Laboratory data

Researchers measured Fe2O3 (powder, γ, typical recording particles) and found that its saturation magnetostriction is -5 10⁻⁶. Researchers measured Fe74Al4Ga2P12B4Si4 (amorphous) and found that its saturation magnetostriction is 28 10⁻⁶. Researchers measured Fe3O4 (polycrystal, magnetite) and found that its saturation magnetostriction is 35.8 10⁻⁶. When Fe0.809Co0.191 (polycrystal, 20 wt% Co) is measured, the saturation magnetostriction is 30 10⁻⁶. Researchers measured Bi0.5Ca2.5Fe3.75V1.25O12 (along [111], 77 K) and found that its saturation magnetostriction is -2.5 10⁻⁶. When (MgO)57(Fe2O3)43 (nominal oxide composition, along [111], 300 K) is measured, the saturation magnetostriction is -11.3 10⁻⁶. Researchers measured Ni (polycrystal) and found that its saturation magnetostriction is -26 10⁻⁶. Researchers measured CoFe2O4 (polycrystal, cubic) and found that its saturation magnetostriction is -110 10⁻⁶.